Values from experiment

As measured, K3C60 (face-centered cubic) is found to have a superconducting temperature of 19.5 K.
Os0.15W0.85 was studied experimentally, and its superconducting temperature equals 2.2 K.
YBa2Cu4O8 (approximate value, p-type) was studied experimentally, and its superconducting temperature equals 80 K.
As measured, Tl2Ba2Ca0.95Y0.05Cu1.92Co0.08O8 (ceramic, Tl-2212, nominal cations) is found to have a superconducting temperature of 93 K.
Sr2CuO2(CO3)0.85(BO3)0.15 (tetragonal, onset, approximate, nominal composition, after treatment at 1100 C and 3 GPa) was studied experimentally, and its superconducting temperature equals 35 K.
V0.54Ru0.46 (Pm-3m, B2) was studied experimentally, and its superconducting temperature equals 4.92 K.
MgB2 (ceramic, onset, approximate) was studied experimentally, and its superconducting temperature equals 40 K.
TlBa2CaCu2O7 was studied experimentally, and its superconducting temperature equals 82 K.